Laboratory data

compound	elastic constant C44 (measured) [GPa]
GdAlO3 (orthorhombic perovskite, orthorhombic axes, Pbnm setting)	155
SnO2 (P42/mnm, cassiterite (rutile structure), 298 K)	103.1
Ti0.720Nb0.201Ta0.046Zr0.033 (Im-3m, β (bcc), composition converted from wt%)	33.1
Si0.85H0.15 (amorphous, film, a-Si:H, about 15 at% H, deposited at 525 K)	47
Mg2Si (Fm-3m)	46.4
Cu (298 K)	74.64
WC (P-6m2, α-WC)	328
Zr0.92Y0.16O2.08 (Fm-3m, cubic, ZrO2 with 8 mol% Y2O3)	56